Reported measurements

[experimental] Nd2(SO4)3(H2O)8 (at 589 nm, monoclinic, middle principal value): refractive index = 1.55
[experimental] Li (at 551 nm): refractive index = 0.206
[experimental] CsAlOCO3(H2O)2 (at 589 nm, least principal value): refractive index = 1.536
[experimental] Al2SiO5 (P-1, at 589 nm, kyanite (disthene), mean refractive index over directions): refractive index = 1.72
[experimental] FeF2 (at 589 nm, in the basal plane): refractive index = 1.518
[experimental] Cs3BiCl6 (at 589 nm, greatest principal value): refractive index = 1.754
[experimental] KAlSi3O8 (at 656 nm, sanidine, least principal value): refractive index = 1.5175
[experimental] H2O (ice, in the basal plane): refractive index = 1.3106
[experimental] KIO4 (I41/a, at 589 nm, tetragonal, in the basal plane): refractive index = 1.6205
[experimental] Cs2SO4 (at 656 nm, greatest principal value): refractive index = 1.5637
[experimental] Al2SiO5 (at 589 nm, sillimanite, greatest principal value): refractive index = 1.679
[experimental] InAs (film, IR): refractive index = 3.42
[experimental] Ru (at 729 nm, along c): refractive index = 4.42
[experimental] Cu2(OH)AsO4 (P212121, at 589 nm, olivenite, greatest principal value): refractive index = 1.863
[experimental] NH4Fe3(SO4)2(OH)6 (at 589 nm, in the basal plane): refractive index = 1.83
[experimental] Pb3Zn3TeO6(VO4)2 (at 589 nm, cheremnykhite, least principal value): refractive index = 1.986